Laboratory data

SiO2 (amorphous, fused silica glass, 800 K) was studied experimentally, and its thermal conductivity equals 2.17 W/(m K). Nb4AlC3 (lattice part, 298 K) was studied experimentally, and its thermal conductivity equals 3.9 W/(m K).